Measured properties

Task: give the experimental result for Sm (R-3m, Sm type, rhombohedral (hexagonal axes)).
Answer: unit cell a = 3.62 Å, c = 26.25 Å

Task: give the experimental result for In2Se3 (hcp, room-temperature form, 298 K).
Answer: unit cell a = 4.01 Å, c = 19.24 Å

Q: What unit cell has been measured for Tl2Ba2CaCu2O8 (I4/mmm, 2212, refined with Cu on Tl site and about 12% Tl on Ca site, 296 K)?
A: a = 3.85 Å, c = 29.32 Å.

Q: What unit cell has been measured for K2(UO2)(MoO4)2?
A: a = 12.27 Å, b = 13.47 Å.

Q: What unit cell has been measured for MgI2 (P-3m1, CdI2 type)?
A: c = 6.88 Å.

Task: give the experimental result for Na4Sn4(NH3)11.5.
Answer: unit cell a = 13.1 Å, b = 31.39 Å, c = 12.37 Å

Task: give the experimental result for U3Si (tetragonal face-centered).
Answer: unit cell a = 6.02 Å, c = 8.68 Å

Q: What unit cell has been measured for Cu2Se (F-43m, cubic F-43m)?
A: a = 5.84 Å.